By experiment, one obtains for NpNiGa5 (ferromagnetic below this, canted antiferromagnetic below 18 K) a Curie temperature of 30 K.